[measured] Mg2Ge (Fm-3m): elastic constant C44 = 46.5 GPa
[measured] KI (cubic, 300 K): elastic constant C44 = 3.64 GPa
[measured] Al6Si2O13 (mullite): elastic constant C44 = 110.3 GPa
[measured] Na (bcc, 210 K): elastic constant C44 = 4.91 GPa
[measured] SiO2 (amorphous): elastic constant C44 = 31.2 GPa
[measured] Gd3Ga5O12 (Ia-3d, garnet, sample labelled [110], 293 K): elastic constant C44 = 90.3 GPa
[measured] (NH4)H2PO4 (tetragonal): elastic constant C44 = 8.61 GPa
[measured] W (isothermal, 298 K): elastic constant C44 = 151.4 GPa
[measured] CsBr (cubic, 298 K): elastic constant C44 = 7.49 GPa
[measured] ZnO (P63mc, wurtzite, 298 K): elastic constant C44 = 44 GPa
[measured] Mg1.8Fe0.2SiO4 (olivine, isothermal, 298 K): elastic constant C44 = 63.7 GPa
[measured] Fe (298 K): elastic constant C44 = 115 GPa
[measured] HgTe: elastic constant C44 = 21.1 GPa
[measured] Na (adiabatic, 299 K): elastic constant C44 = 4.19 GPa
[measured] AgCl (Fm-3m, NaCl type, adiabatic, 300 K): elastic constant C44 = 6.24 GPa
[measured] Ti0.6Nb0.4 (Im-3m, bcc, 300 K): elastic constant C44 = 39.6 GPa
[measured] CuBr: elastic constant C44 = 14.7 GPa
[measured] LiCl (Fm-3m, NaCl structure, adiabatic, 298 K): elastic constant C44 = 24.6 GPa
[measured] GaP: elastic constant C44 = 71.43 GPa
[measured] MgO (periclase, 298 K): elastic constant C44 = 155 GPa
[measured] Ta (adiabatic, 0 K): elastic constant C44 = 87.4 GPa
[measured] ZnO (hexagonal, 298 K): elastic constant C44 = 44.1 GPa
[measured] C (Fd-3m, diamond, 300 K): elastic constant C44 = 574 GPa
[measured] NaCl: elastic constant C44 = 12.66 GPa